Experiments find that Be2SiO4 (R-3, phenakite) has a unit cell of a = 12.438 Å, c = 8.231 Å.

Experiments find that NiRh2Te4 (P-3m1, trigonal, 298 K) has a unit cell of c = 5.457 Å.

Experiments find that BaFe2Al2(PO4)3(OH)3 (kulanite) has a unit cell of a = 9.032 Å, b = 12.119 Å, c = 4.936 Å.

Experiment gives TbCo4B (P6/mmm, CeCo4B type, 298 K) a unit cell of c = 6.886 Å.

Experiments find that NiO (face-centred cubic) has a unit cell of a = 4.194 Å.

Experiments find that Fe2O3 (R-3c, corundum) has a unit cell of a = 5.035 Å, c = 13.72 Å.

Experiments find that HfCo (powder, primitive cubic, mechanically alloyed) has a unit cell of a = 3.165 Å.

Experiments find that Pu (δ' (tetragonal), 750 K) has a unit cell of a = 3.339 Å, c = 4.446 Å.

Experiments find that Cu2SnTe3 (cubic) has a unit cell of a = 6.049 Å.

Experiments find that KH has a unit cell of a = 5.708 Å.

Experiments find that Am2S3 (bcc) has a unit cell of a = 8.45 Å.

Experiments find that CaFe2As2 (orthorhombic) has a unit cell of a = 5.531 Å.

Experiment gives Ti8S9 (R-3m) a unit cell of a = 3.425 Å.

Experiment gives (NH4)2S2O3 a unit cell of a = 10.22 Å, b = 6.5 Å, c = 8.8 Å.

Experiment gives Au (cubic, 300 K) a unit cell of a = 4.079 Å.

Experiments find that Mg0.42Mn1.74Al0.84O4 (spinel, solid solution at the cubic-tetragonal composition boundary, 298 K) has a unit cell of a = 8.32 Å.